{"formula": "Ag3PO4 (P-43n)", "source": "measured", "melting point [°C]": 849}
{"formula": "InBr (orthorhombic)", "source": "measured", "melting point [°C]": 290}